compound	refractive index (measured)
Ge (at 2100 nm)	4.095
NaCl (at 2500 nm)	1.5253
MgCaB6O11(H2O)6 (at 589 nm, hydroboracite, least principal value)	1.521
CoSiF6(H2O)6 (at 589 nm, trigonal, in the basal plane)	1.382
InAs (at 413.3 nm)	3.197
Pb3MgNb2O9 (Pm-3m, at 633 nm, cubic perovskite, 298 K)	2.56
CaAl2(GeO4)2 (at 589 nm, least principal value)	1.641
CsH2AsO4 (at 347 nm, along c, 293 K)	1.57
NaAlSiO4 (at 589 nm, nepheline)	1.537
KFe(SO4)2(H2O)12 (at 431 nm, alum, 280 to 284 K)	1.4961
BaGe19O39 (at 589 nm, quartz-like, least principal value)	1.725
Ba2NaNb5O15 (at 1064 nm, along c)	2.17